Laboratory data

Na2LiFeSi6O15 (emeleusite) | measured | unit cell a = 14 Å, b = 17.34 Å, c = 10.07 Å
CuEr3GeS7 (hexagonal) | measured | unit cell a = 9.74 Å
Sr(Ni0.5Re0.5)O3 (perovskite type, tetragonal) | measured | unit cell a = 7.85 Å, c = 7.92 Å
InFeZnO4 (R-3m, (1,1)-type) | measured | unit cell c = 26.1 Å
CoGa3 (P-4n2, CoGa3 type) | measured | unit cell a = 6.26 Å, c = 6.45 Å
FeS (mackinawite) | measured | unit cell a = 3.68 Å, c = 5.04 Å
Al0.60Sc0.40N (P63mc, film, wurtzite, epitaxial film on sapphire, after high-temperature annealing, 298 K) | measured | unit cell a = 3.31 Å, c = 4.97 Å
Ca2SiO4 (P63mc, α) | measured | unit cell a = 5.47 Å, c = 7.23 Å
Pu6Fe (I4/mcm, U6Mn type) | measured | unit cell c = 5.35 Å
Sr2MnGe2OS6 (tetragonal) | measured | unit cell a = 9.51 Å
Na2UF6 (Fm-3m, α, cubic fluorite) | measured | unit cell a = 5.57 Å
Bi2CaNb2O9 (Aurivillius m=2, 298 K) | measured | unit cell a = 5.48 Å, b = 5.44 Å, c = 24.9 Å